compound & method & activation energy of diffusion [kcal/mol] \\
\hline
Fe (γ, for N, 1223 to 1623 K) & experiment & 40.3 \\
PbS (stoichiometric, intrinsic, for Pb, 773 to 1073 K) & experiment & 35 \\
Al0.2083Ni0.7416Ti0.0501 (for Ni, 1173 to 1573 K) & experiment & 62.02 \\
Al0.978Mg0.022 (polycrystal, for Al, 603 to 733 K) & experiment & 30.6 \\
Fe0.9967Mo0.0033 (14C tracer, for C, 773 to 1073 K) & experiment & 28.9 \\
Ti (Im-3m, β, for Sc, 1173 to 1523 K) & experiment & 32.7 \\
Nb (polycrystal, for Sn, 2123 to 2663 K) & experiment & 78.9 \\
Ti (polycrystal, β, for U, 1173 to 1673 K) & experiment & 29.3 \\
Sn (for Au, along c, 408 to 498 K) & experiment & 11 \\
C (graphite, for Ni, in the basal plane, 813 to 1193 K) & experiment & 47.2 \\
Ag (for Co) & experiment & 60 \\
ThO2 (powder, Kr-85, reactor-irradiated powder, for Kr, 873 to 1473 K) & experiment & 32.3 \\